Task: give the experimental result for Ti1.170S2 (P-3m1, 8-layer hexagonal).
Answer: unit cell a = 3.42 Å, c = 22.88 Å

Task: give the experimental result for KH (cF8).
Answer: unit cell a = 5.71 Å